Ti (Im-3m, β, above about 1200 C, for Fe) | lab-measured | activation energy of diffusion 2.6322 eV
NaI (for Tl, 716 to 893 K) | lab-measured | activation energy of diffusion 1.8 eV
SiC (P63mc, 4H, for Si, 2123 to 2573 K) | lab-measured | activation energy of diffusion 8.1 eV
Fe (α, for Fe) | lab-measured | activation energy of diffusion 2.5932 eV
ZnO (preannealed in Zn vapour, for Zn) | lab-measured | activation energy of diffusion 3.3 eV
Ge (for O) | lab-measured | activation energy of diffusion 2.076 eV
SiO2 (amorphous, molecular oxygen diffusing through fused silica, for O, 1223 to 1351 K) | lab-measured | activation energy of diffusion 1.17 eV
Si (vacancy mechanism, for Sb) | lab-measured | activation energy of diffusion 3.65 eV